Experimental results

compound, source, diffusion prefactor D0 [cm²/s]
"SiO2 (quartz, 3He, domain radius 430 um, for He)", lab-measured, 122
"Co (polycrystal, for S, 1423 to 1523 K)", lab-measured, 1.3
"Mo0.06U0.94 (γ, chemical interdiffusion, for Mo)", lab-measured, 20
"Ni0.521Pd0.479 (chemical interdiffusion, for Ni, 900 to 1200 K)", lab-measured, 0.42
"Si (for Ga, 1416 to 1666 K)", lab-measured, 0.374
"V (combined data from several sources, for C, 333 to 2098 K)", lab-measured, 0.0088
"Ti (β, low-temperature term of two-exponential fit, for Sn, 1230 to 1870 K)", lab-measured, 0.00038
"Fe (Im-3m, polycrystal, δ, for Fe, 1701 to 1765 K)", lab-measured, 2.01
"U (γ, for Cr, 1050 to 1350 K)", lab-measured, 0.0054
"Mo0.26U0.74 (γ, interdiffusion, for Mo, 1123 to 1323 K)", lab-measured, 0.00021
"Fe (Im-3m, α (bcc), for N)", lab-measured, 0.008
"Fe0.8959Mn0.1041 (polycrystal, for Mn, 983 to 1573 K)", lab-measured, 0.29
"Ag0.905Al0.095 (tracer diffusion in homogeneous alloy; percentages taken as atomic, for Ag, 973 to 1073 K)", lab-measured, 0.83
"SiO2 (amorphous, vitreous, type I vitreous silica, for Na, 873 to 1273 K)", lab-measured, 0.041
"CoO (self-diffusion, in air, for O)", lab-measured, 0.000876
"Si (intrinsic, D normalised by p/ni, for B, 883 to 1083 K)", lab-measured, 2
"Fe (γ, chemical interdiffusion, 0-0.83 mol% Mo, for Mo, 1423 to 1538 K)", lab-measured, 0.068
"Ag0.65Au0.35 (for Au, 903 to 1283 K)", lab-measured, 0.35
"Ge (for Li, 423 to 873 K)", lab-measured, 0.0025
"Al2O3 (for Fe, 1173 to 1373 K)", lab-measured, 9.18e-08
"Fe0.9669Cr0.0331 (polycrystal, α, paramagnetic, for Fe)", lab-measured, 4
"U (polycrystal, beta, for Co, 965 to 1036 K)", lab-measured, 0.015
"Fe (ferrite (α, bcc), for C)", lab-measured, 0.00167
"InAs (F-43m, zincblende, for Te)", lab-measured, 3.43e-05